[experimental] SrRuO3 (orthorhombic, 0 K): magnetic anisotropy constant = 0.64 MJ/m³
[experimental] Co0.01Mn0.99Fe2O4 (K1 with large higher-order terms K2, K3, 82 K): magnetic anisotropy constant = 0.0258 MJ/m³
[experimental] BaFe12O19 (uniaxial, easy axis c, 298 K): magnetic anisotropy constant = 0.32 MJ/m³
[experimental] BaNi0.5Zn0.5Fe17O27 (W-type hexaferrite): magnetic anisotropy constant = 0.16 MJ/m³
[experimental] Ga0.89Fe1.11O3 (orthorhombic, K1 in the a-c plane, along a-c plane, 4.2 K): magnetic anisotropy constant = 0.322 MJ/m³
[experimental] Gd0.28Co0.72 (amorphous, film, uniaxial perpendicular Ku, rf bias sputtered on glass, maximum versus composition, 298 K): magnetic anisotropy constant = 0.04 MJ/m³
[experimental] Fe3S4 (NiAs type): magnetic anisotropy constant = 1.2 MJ/m³
[experimental] FeNi (L1_0, 298 K): magnetic anisotropy constant = 1.3 MJ/m³
[experimental] BaCo0.5Fe17.5O27 (hexagonal, K1, 77 K): magnetic anisotropy constant = -0.004 MJ/m³
[experimental] Co0.014Mg0.75Mn0.53Fe1.71O3.974 (Fd-3m, spinel, K1, 88 K): magnetic anisotropy constant = 0.00285 MJ/m³
[experimental] YCo5 (P6/mmm, CaCu5 type, Ku, easy axis c): magnetic anisotropy constant = 5.5 MJ/m³
[experimental] MnFe2O4 (Fd-3m, spinel, K1, 290 K): magnetic anisotropy constant = -0.00407 MJ/m³
[experimental] Fe0.38Pt0.62 (P4/mmm, film, L1_0, Ku, partially ordered (S about 0.66), sputtered on MgO at 300 C): magnetic anisotropy constant = 1.8 MJ/m³
[experimental] Fe (bcc, converted from eV/atom, 4.2 K): magnetic anisotropy constant = 0.05431 MJ/m³
[experimental] Ga0.89Fe1.11O3 (orthorhombic, K1 in the b-c plane, along b-c plane, 4.2 K): magnetic anisotropy constant = 0.565 MJ/m³
[experimental] Fe0.35Ni0.65 (fcc, K1; nominal composition, 287 K): magnetic anisotropy constant = 0.00144 MJ/m³
[experimental] Gd2Fe14B (K1, 290 K): magnetic anisotropy constant = 0.8 MJ/m³
[experimental] La0.2Lu1.6Sm0.6Ca0.6Ge0.6Fe4.4O12 (Ia-3d, film, garnet, uniaxial growth-induced Ku, (111) epitaxial film, along [111]): magnetic anisotropy constant = 0.00706 MJ/m³
[experimental] CuFe2O4 (spinel, 293 K): magnetic anisotropy constant = -0.006 MJ/m³
[experimental] Sm2Fe17N3 (Sm2Fe17N3 type, total K1): magnetic anisotropy constant = 8.6 MJ/m³
[experimental] Y3Fe4.99Co0.01O12 (garnet, 293 K): magnetic anisotropy constant = 7e-05 MJ/m³
[experimental] Ni: magnetic anisotropy constant = -0.0059 MJ/m³
[experimental] Al0.209Fe2.786O4 (K1, 290 K): magnetic anisotropy constant = -0.0123 MJ/m³
[experimental] YFe10.5V1.5 (I4/mmm, ThMn12 type, 298 K): magnetic anisotropy constant = 1.1 MJ/m³
[experimental] Mn2.5Ga (I4/mmm, film, D0_22, uniaxial Ku, on Cr (001), 300 K): magnetic anisotropy constant = 1.2 MJ/m³
[experimental] Mn0.28Zn0.19Fe2.53O4 (295 K): magnetic anisotropy constant = -0.004 MJ/m³
[experimental] Fe3Al (annealed, fully ordered, 13.9 wt% Al, 298 K): magnetic anisotropy constant = -0.008 MJ/m³
[experimental] CuFe2O4 (cubic, K1, 298 K): magnetic anisotropy constant = -0.0063 MJ/m³
[experimental] Co81Cr19 (P63/mmc, film, hcp, 25 nm thick film, 298 K): magnetic anisotropy constant = 0.127 MJ/m³
[experimental] Mn0.92Co0.09Fe1.99O4 (200 K): magnetic anisotropy constant = 0.04075 MJ/m³
[experimental] Fe0.7Co0.3 (298 K): magnetic anisotropy constant = 0.03 MJ/m³
[experimental] CuFe2O4 (spinel, 77 K): magnetic anisotropy constant = -0.0206 MJ/m³